Experimental results

formula & method & Néel temperature [K] \\
\hline
FeBO3 (approximate) & experiment & 348 \\
UNiSn (powder) & experiment & 45 \\
Dy2O3 & experiment & 1.2 \\
MnMoO4 (α) & experiment & 10.7 \\